Experimental results

Ag (for Ar, 873 to 1073 K) | experimental | activation energy of diffusion 34 kcal/mol
Fe (Im-3m, polycrystal, α, for C, 773 to 1073 K) | experimental | activation energy of diffusion 25 kcal/mol